Measurements on Al2Si2O5(OH)4 (kaolinite, 2p, for Si) yield a core-level binding energy of 102.98 eV.
By experiment, one obtains for TiO2 (film, 2p3/2, oxide layer on NaOH-treated Ti, for Ti) a core-level binding energy of 459 eV.
Measurements on Sn (Sn 3d5/2, for Sn) yield a core-level binding energy of 485.1 eV.
By experiment, one obtains for AlF3 (powder, ϑ, Al 2p, referenced to Au 4f7/2 at 84 eV, for Al) a core-level binding energy of 77.4 eV.
By experiment, one obtains for B(OH)3 (B 1s, residual boric acid component in hydrogen boride sheets, photon energy 285 eV, for B) a core-level binding energy of 192.8 eV.
Measurements on CoO (O 1s, relative to Fermi level, for O) yield a core-level binding energy of 529.6 eV.
By experiment, one obtains for FeOOH (goethite, O 1s, lower of two components, for O) a core-level binding energy of 530.1 eV.
By experiment, one obtains for V2O5 (Pmmn, film, orthorhombic, 1s, for O) a core-level binding energy of 530 eV.
Measurements on Pa (4d5/2, for Pa) yield a core-level binding energy of 708 eV.
By experiment, one obtains for Bi (5p3/2, for Bi) a core-level binding energy of 92.8 eV.
By experiment, one obtains for Ho2O3 (3d5/2, for Ho) a core-level binding energy of 1351 eV.
By experiment, one obtains for Cu (2p3/2, monochromated Al Kα source, for Cu) a core-level binding energy of 932.62 eV.
By experiment, one obtains for Th2Eu2O7 (4f7/2, for Th) a core-level binding energy of 336.8 eV.
Measurements on NH4NO3 (solid, N 1s, higher of two peaks (nitrate N), referenced to Pt 4f7/2 = 71.1 eV, for N) yield a core-level binding energy of 406 eV.
Measurements on Sb2S3 (3d5/2, for Sb) yield a core-level binding energy of 529.7 eV.
By experiment, one obtains for Pb (4s, for Pb) a core-level binding energy of 891.7 eV.